Reported measurements

## K3Rh(SO3)3(NH3)3(H2O)6 (at 589 nm, along c)
Measured results
refractive index: 1.563

## KAl(SO4)2(H2O)11 (C2/c, at 589 nm, kalinite, least principal value)
Measured results
refractive index: 1.43

## AlAs (F-43m, zincblende, wavelength between 540 and 590 nm)
Measured results
refractive index: 3.3

## C (diamond, visible light)
Measured results
refractive index: 2.417

## Na7(PO4)2F(H2O)19 (at 589 nm)
Measured results
refractive index: 1.4519

## Sb2O3 (orthorhombic, greatest principal value)
Measured results
refractive index: 2.35

## Be2SiO4 (at 589 nm, phenacite, in the basal plane)
Measured results
refractive index: 1.654

## NaH2PO4(H2O)2 (at 589 nm, single value given for biaxial crystal)
Measured results
refractive index: 1.4629

## TiO2 (P42/mnm, film, rutile, approximate, visible, Ti film oxidised in air at 420 C)
Measured results
refractive index: 2.8

## ZnS (ceramic, at 3000 nm, hot pressed, 298 K)
Measured results
refractive index: 2.2558

## SiO2 (P222, at 589 nm, low tridymite, greatest principal value)
Measured results
refractive index: 1.481

## CaLiAl3BeSi2O10(OH)2 (at 589 nm, bityite, middle principal value)
Measured results
refractive index: 1.659

## NiO (Fm-3m, at 589 nm, rock-salt (NaCl structure))
Measured results
refractive index: 2.27

## UO2Pb2(CO3)3 (at 589 nm, least principal value)
Measured results
refractive index: 1.803

## Mg3(OH)2Si4O10 (at 589 nm, talc, greatest principal value)
Measured results
refractive index: 1.575

## SiO2 (amorphous, film, antireflection coating)
Measured results
refractive index: 1.4

## Pb10Zn(CrO4)6(SiO4)2F2 (at 589 nm, hemihedrite)
Measured results
refractive index: 2.32

## CaTiSiO5 (at 589 nm, titanite, natural gem, varies considerably, least principal value)
Measured results
refractive index: 1.9

## UO2SO4(H2O)3 (at 589 nm, middle principal value)
Measured results
refractive index: 1.589

## Sb5O7I (P21/c, 2MC (alpha), n2, second main vibration direction in the a-c plane)
Measured results
refractive index: 2.3

## SiO2 (at 589 nm, low (α) tridymite, mean index)
Measured results
refractive index: 1.47

## SiO2 (amorphous, visible)
Measured results
refractive index: 1.458

## Na2S2O3(H2O)5 (at 589 nm, 293 K)
Measured results
refractive index: 1.4886

## CsH2PO4 (at 589 nm, least principal value)
Measured results
refractive index: 1.508

## Zn0.72Fe0.28S (F-43m, at 589 nm, sphalerite)
Measured results
refractive index: 2.47

## GaAs (at 1100 nm, 300 K)
Measured results
refractive index: 3.46

## ZnS (film, visible)
Measured results
refractive index: 2.35

## KHCO3 (P21/c, at 656.3 nm, kalicinite, least principal value)
Measured results
refractive index: 1.379

## Al2O3 (at 632.8 nm, sapphire, in the basal plane)
Measured results
refractive index: 1.766

## GaAs (at 37100 nm, at reststrahlen peak of K, approximate)
Measured results
refractive index: 6.6

## BaMn2FeSi2O8(OH) (at 589 nm, orthoericssonite)
Measured results
refractive index: 1.84

## Na6(SO4)2CO3 (Pmmn, at 589 nm, burkeite, middle principal value)
Measured results
refractive index: 1.489